compound & method & nanoindentation hardness [GPa] \\
\hline
SiC (R3m, 15R, Lely platelet, 298 K) & experiment & 42.76 \\
SiO2 (amorphous, film, PECVD film on Si, 298 K) & experiment & 8.8 \\
Ni51.8Ti48.2 (film, austenite) & experiment & 4.7 \\
C (amorphous, film, diamond-like carbon, sputtered at room temperature, 200 W, on Al) & experiment & 13.5 \\
SiC (F-43m, film, 3C, polycrystalline film on (100) Si, 298 K) & experiment & 33.54 \\
SiC (film, 3C, polished, 20 nm indentation depth, 298 K) & experiment & 25 \\
Al2O3 (R-3c, sapphire) & experiment & 36 \\
AlNi2Ti (reaction phase in brazed joint) & experiment & 13.1 \\
SiO2 (amorphous, fused silica) & experiment & 9.3 \\
Ta (543.8 K) & experiment & 0.87 \\
Ti (film, nanocrystalline (002) sputtered film, 10 nm grains, -2.1 GPa compressive stress) & experiment & 16.1 \\
SiO2 (amorphous, fused silica, peak load 3836 uN) & experiment & 9.57 \\
Cu9Al4 (polycrystal, γ, 500 mN load) & experiment & 7.51 \\
Ti (substrate surface after pulsed electron beam treatment, 0.62 mN load, 71 nm depth) & experiment & 3 \\
Cr0.77Mo0.23N (film, magnetron sputtered, before sulfurizing, 298 K) & experiment & 24.33 \\
TiFe1.33Sb (polycrystal, half-Heusler, hot-pressed) & experiment & 9.5 \\
C (Fd-3m, diamond, crystalline, approximate value) & experiment & 100 \\
SrTiO3 ((100) face, unloading fit 20-95% of load, peak load 0.989 mN, depth 53 nm) & experiment & 13.2 \\
CoCrCuFeNi (film, fcc, laser clad coating) & experiment & 4.2 \\
SiC (film, polished, 20 nm indentation depth) & experiment & 25 \\
C (amorphous, film, diamond-like carbon, pulsed laser deposited, 51% sp3) & experiment & 26.48 \\
Cu4Al3 (polycrystal, ζ, 500 mN load) & experiment & 8.5 \\
Si (amorphous, film, hydrogenated a-Si:H, as-deposited) & experiment & 12.3 \\
B4.3C (R-3m, (111) face) & experiment & 45 \\